## HgS (α (red))
Lab-measured results
density: 8.17 g/cm³